Li (Im-3m, bcc, low-temperature term of two-exponential fit, for Li) was studied experimentally, and its activation energy of diffusion equals 12 kcal/mol.